In the laboratory, K3C60 (minimum reached on K doping of C60) shows a resistivity of 2500 μΩ cm.
According to lab measurements, Au (273 K) has a resistivity of 2.058 μΩ cm.
According to lab measurements, Cu0.8731Mn0.1253Sn0.0016 (composition converted from wt%) has a resistivity of 38.5 μΩ cm.
In the laboratory, Au (intrinsic part, residual resistivity subtracted, 273.2 K) shows a resistivity of 2.031 μΩ cm.
In the laboratory, Er (hexagonal, given as electrical conductivity, 300 K) shows a resistivity of 86.2 μΩ cm.
In the laboratory, Gd (polycrystal, α, 298 K) shows a resistivity of 131 μΩ cm.
According to lab measurements, Cu (293 K) has a resistivity of 1.77 μΩ cm.
In the laboratory, Np (polycrystal, 293 K) shows a resistivity of 120 μΩ cm.
According to lab measurements, NiSi2 (film, metal reacted with polysilicon, 300 K) has a resistivity of 50 μΩ cm.
According to lab measurements, La has a resistivity of 54 μΩ cm.
In the laboratory, Fe (293 K) shows a resistivity of 9.76 μΩ cm.
In the laboratory, Fe0.052Ni0.948 (100 K) shows a resistivity of 3.34 μΩ cm.
In the laboratory, CeB6 (293 K) shows a resistivity of 29.4 μΩ cm.
In the laboratory, PbSr2CuO5 (film, Pb-1201, excess oxygen doped, c-axis oriented epitaxial film, 300 K) shows a resistivity of 480 μΩ cm.
According to lab measurements, Fe0.3105Ni0.6895 (273 K) has a resistivity of 15.3 μΩ cm.
In the laboratory, CuAl shows a resistivity of 11.4 μΩ cm.